Experimental results

As measured, SiO2 (quartz, along a) is found to have a longitudinal speed of sound of 5720 m/s.
Nb2AlC (211 MAX phase) was studied experimentally, and its longitudinal speed of sound equals 7160 m/s.